Band gap
- Sc2O3: 6.0 eV
- CuScO2: 3.5 eV